Measured properties

| formula | linear thermal expansion coefficient [10⁻⁶/K], experimental |
|---|---|
| UO2 (300 to 673 K) | 9.2 |
| BaHf0.8Y0.2O3 (cubic perovskite, oxygen-deficient O3-y, 290 to 1200 K) | 8.3 |
| SiO2 (amorphous, fused silica, 298 K) | 0.5 |
| Be2C (mean from room temperature to between 540 and 980 C) | 10 |
| Bi1Tb2Fe4.5Ga0.5O12 (film, garnet) | 11 |
| Pb (mean, mostly over 0-100 C) | 28 |
| Au (150 K) | 13 |
| LaMnO3 (perovskite, 293 to 1273 K) | 11 |
| Cu (Fm-3m, polycrystal, fcc, oxygen-free copper, 293 to 373 K) | 17 |
| TiC0.72 (298 to 1273 K) | 8.4 |
| LiF (1100 K) | 67 |
| Al2O3 (ceramic, corundum, sintered) | 7.8 |
| KF (Fm-3m, NaCl structure, 500 K) | 39 |
| W (approximate, 873 to 1673 K) | 6 |